Values from experiment

| composition | hole mobility [cm²/(V s)], measured |
|---|---|
| As2Te3 (P21/c, monoclinic) | 80 |
| PbTe (6e+18 carriers per cm³, p-type, Ag-doped, Hall, 77 K) | 1200 |
| CoO (unactivated, drift, 1470 K) | 0.45 |
| SiC (P63mc, 4H, 300 K) | 120 |
| InSb (heavy-mass holes, 300 K) | 750 |
| LaMnO3 (ceramic, pressed polycrystalline pellet, p-type) | 0.0002 |
| GaAs (F-43m, zincblende, heavy holes, 300 K) | 426 |
| BP (F-43m, 1e+19 carriers per cm³, zincblende, approximate, doping about 1e19 cm-3, 300 K) | 30 |
| GaN (p-type, doping level 8e17 cm-3, approximate value, Hall, 298 K) | 15 |
| InP (low field, intrinsic or lightly doped, 300 K) | 200 |
| Ge2Sb2Te5 (3e+20 carriers per cm³, hexagonal, approximate, p-type bulk, Hall, 298 K) | 50 |
| Cd0.30Hg0.70Te (film, 2.5e+18 carriers per cm³, p-type, grown by MBE, 300 K) | 70 |
| CuGaS2 (I-42d, 4e+17 carriers per cm³, p-type, annealed under maximum S pressure, 300 K) | 15 |
| GaAs0.9Sb0.1 (film, 1.2e+18 carriers per cm³, vapour-grown single-crystal epitaxial film, 300 K) | 55 |
| C (Fd-3m, diamond, natural diamond, highest value, Hall) | 1800 |
| InAs (low field, intrinsic or lightly doped, 300 K) | 500 |
| C (diamond, 298 K) | 1500 |
| SiC (P63mc, 4H, low doped) | 120 |
| SiC (P63mc, film, 4e+19 carriers per cm³, 4H, p-type, Al-doped epilayer) | 60 |
| InP (low doping, low field, 298 K) | 150 |
| GaAs (F-43m, zincblende, high purity, 300 K) | 400 |
| CdSb (film, 5e+15 carriers per cm³, undoped p-type, melt-grown foil) | 1000 |
| GaN (film, 3.5e+17 carriers per cm³, p-type, Mg-doped, 298 K) | 10 |
| CdSe | 65 |
| Cu2ZnSnSe4 (film, 7.1e+16 carriers per cm³, electrodeposited and selenised film, Cu:Zn:Sn:Se=20:11:13:56) | 0.1 |
| CuGaSe2 (film, highest reported value, epitaxial film) | 250 |
| Al0.35Ga0.65N (film, 7.4e+18 carriers per cm³, p-type, Mg-doped about 1e20 cm-3, semipolar layer coalesced from nanowires, Hall, 298 K) | 8.85 |
| C (Fd-3m, film, 9.1e+13 carriers per cm³, diamond, boron-doped, homoepitaxial CVD film, Hall, 298 K) | 470 |
| Ge (77 K) | 15000 |
| AlN (impure, low-resistivity material) | 14 |
| WSi2 (hexagonal CrSi2 type, 300 K) | 220 |
| Si (typical value, 300 K) | 480 |